By experiment, one obtains for PbS (Fm-3m, at 580 nm, galena) a reflectance of 41.6 %.
By experiment, one obtains for NaF (at 30000 nm, polished surface) a reflectance of 86 %.
By experiment, one obtains for Be (at 1600 nm, smooth surface, 298 K) a reflectance of 81 %.
By experiment, one obtains for Te (green light, polished section) a reflectance of 63.5 %.
Measurements on Al (at 8000 nm, polished surface, 805 K) yield a reflectance of 95.4 %.
Measurements on TiO2 (P42/mnm, at 600 nm, rutile, minimum) yield a reflectance of 20 %.
Measurements on Sb2S3 (Pnma, at 400 nm, stibnite, R1, lower of the two polarised reflectances) yield a reflectance of 34.2 %.
Measurements on Ni (film, at 385 nm, electrolytically deposited, normal incidence) yield a reflectance of 49.6 %.
By experiment, one obtains for FeS2 (Pnnm, at 700 nm, marcasite, R1, lower of two polarisations, polished section) a reflectance of 46.2 %.
Measurements on MnWO4 (P2/c, at 650 nm, hübnerite, lower of two polarisations) yield a reflectance of 13.45 %.
By experiment, one obtains for Au2Bi (Fd-3m, at 640 nm, maldonite) a reflectance of 57.5 %.
Measurements on NiS (millerite, white light (3050 K source), relative to pyrite 54.5%, mean over orientations, 298 K) yield a reflectance of 57 %.